As measured, Ti (2p3/2, for Ti) is found to have a core-level binding energy of 454.1 eV.
As measured, NiO (2p3/2 main peak, for Ni) is found to have a core-level binding energy of 854 eV.